Measured properties

By experiment, one obtains for BaCuB2O5 (ceramic, microwave frequency) a static permittivity of 7.3. By experiment, one obtains for Bi4(SiO4)3 (I-43d, eulytite, 298 K) a static permittivity of 13.7. Measurements on K8Sr42Nb108O316 (polydomain, at 15 kHz, along c, 295 K) yield a static permittivity of 1500. By experiment, one obtains for CdSe (P63mc, wurtzite, along c) a static permittivity of 9.25.